AgPbBiSe3
Gap: 0.48 eV

Pb3Th
Gap: 0 eV